Measured properties

- ZnO (hexagonal): static permittivity (lab-measured) 8.2
- SrTiO3 (at 1.3 GHz, 90 K): static permittivity (lab-measured) 1800
- PrGaO3 (orthorhombic, 298 K): static permittivity (lab-measured) 24
- SiC (α, 300 K): static permittivity (lab-measured) 10
- Sr9Ce2Ti12O37 (ceramic, at microwave frequency): static permittivity (lab-measured) 173
- Ca5Ta2TiO12 (Pnma, ceramic, orthorhombic complex perovskite, microwave frequency (about 4 GHz)): static permittivity (lab-measured) 38
- Si (n-type, 298 K): static permittivity (lab-measured) 12
- MnNb2O6 (5 to 500 kHz, along b, 298 K): static permittivity (lab-measured) 16
- Pb(Zr0.52Ti0.48)O3 (film, perovskite): static permittivity (lab-measured) 1100
- AlN (P63mc, wurtzite, at 1 MHz): static permittivity (lab-measured) 9
- LaAlO3 (rhombohedral perovskite, approximate value): static permittivity (lab-measured) 24
- Ca0.104Sr0.026Li0.435Nd0.435TiO3 (ceramic, perovskite, at microwave frequency, over 98% dense): static permittivity (lab-measured) 112
- Al2O3 (ceramic, 99.6% pure, 3.88 g/cm3, at 1 kHz): static permittivity (lab-measured) 9.9
- AlN: static permittivity (lab-measured) 9.3
- Al2O3 (amorphous, film, anodic oxide): static permittivity (lab-measured) 8
- AlSb (F-43m, zincblende): static permittivity (lab-measured) 12
- Ge (300 K): static permittivity (lab-measured) 16
- SiO2 (amorphous, fused quartz): static permittivity (lab-measured) 3.8
- SrSO4 (celestine, along c): static permittivity (lab-measured) 8.7
- Bi0.5Pb0.5Dy0.1Fe0.4Ti0.5O3 (ceramic, tetragonal perovskite, at 100 kHz, 298 K): static permittivity (lab-measured) 192
- SiO2 (amorphous, bulk value): static permittivity (lab-measured) 3.7
- AlPO4 (berlinite, unclamped, in the basal plane): static permittivity (lab-measured) 4.7
- AlN (approximate value): static permittivity (lab-measured) 8.5
- Ba0.54Sr0.46Nb2O6 (doped with 0.5 wt% La2O3, along c, 298 K): static permittivity (lab-measured) 1260
- Gd2(MoO4)3 (constant strain, along c): static permittivity (lab-measured) 9.6
- Bi12MnO20 (ceramic, microwave frequency, oxygen deficient): static permittivity (lab-measured) 39
- CdS (clamped, in the basal plane): static permittivity (lab-measured) 8.7
- SrLaAlO4 (at 12 GHz, in the basal plane, 297 K): static permittivity (lab-measured) 17
- Bi3.5La0.5Ti3O12 (ceramic, at 100 kHz): static permittivity (lab-measured) 145
- BeO (ceramic, 99.5% BeO substrate ceramic, at 1 MHz): static permittivity (lab-measured) 7.1
- Pb(Mg0.3333Nb0.6667)O3 (film, perovskite, at 10 kHz, zero bias, 200 nm epitaxial film on SrRuO3/SrTiO3, 298 K): static permittivity (lab-measured) 1100
- (Na0.5K0.5NbO3)0.9825(BiScO3)0.0175 (at 1 kHz, approximate): static permittivity (lab-measured) 1000